BaCa(CO3)2 (barytocalcite) | measured | density 3.66 g/cm³
Ge (printed as specific gravity) | measured | density 5.35 g/cm³
Ca2.2Na0.7K0.3Al5.5Si18.6O48(H2O)14.5 (epistilbite, natural mineral, Elba) | measured | density 2.22 g/cm³
Mg (P63/mmc, hcp, from unit cell) | measured | density 1.74 g/cm³
Ti (commercially pure, ASTM grade 1, 298 K) | measured | density 4.51 g/cm³
SiC (β, cubic) | measured | density 3.21 g/cm³
CaSO4 (anhydrite, at STP) | measured | density 2.964 g/cm³
MnO2 (specific gravity) | measured | density 4.9 g/cm³
RhTe2 (Pa-3, polycrystal, pyrite, X-ray density from lattice parameter) | measured | density 8.89 g/cm³
Pb1.68Fe11.5O19 (powder) | measured | density 5.5 g/cm³
XeF4 (monoclinic) | measured | density 4.1 g/cm³
U0.823Zr0.177Al2 (Fd-3m, MgCu2 type (C15)) | measured | density 7.7 g/cm³